Reported measurements

Experiments find that MgAlBO4 (sinhalite, calculated from X-ray cell) has a density of 3.4 g/cm³.
Experiment gives CuInSnSe4 (tetragonal, experimental) a density of 5.7 g/cm³.
Experiments find that Mg15Si11O27(OH)20 (ishkyldite (δ-chrysotile), specific gravity, natural fibrous mineral) has a density of 2.6 g/cm³.
Experiment gives AlPO4 (trigonal, 293 K) a density of 2.6 g/cm³.
Experiments find that LiAlSiO4 (high eucryptite, hexagonal, 293 K) has a density of 2.3 g/cm³.
Experiment gives Ni3(CO3)(OH)4(H2O)4 (zaratite, calculated from X-ray cell) a density of 2.7 g/cm³.
Experiments find that Y2Si4N6C (P21/c) has a density of 4.2 g/cm³.
Experiments find that SiO2 (P212121, β-tridymite, 428 K) has a density of 2.2 g/cm³.
Experiments find that S (S18) has a density of 2.1 g/cm³.
Experiment gives Ba(Ho0.5Pa0.5)O3 (perovskite-type) a density of 7.7 g/cm³.
Experiment gives Bi (cast, given as specific gravity) a density of 9.8 g/cm³.
Experiments find that CrO2 (tetragonal) has a density of 4.9 g/cm³.